Reported measurements

- Tm(IO3)3 (298 K): formation enthalpy (measured) -328 kcal/mol
- SiC (β-cubic, 298 K): formation enthalpy (measured) -17.49 kcal/mol
- MnBr2 (from Mn(s) and liquid Br2, evaluated from literature data, 298 K): formation enthalpy (measured) -92 kcal/mol
- NdS2 (298 K): formation enthalpy (measured) -138.8 kcal/mol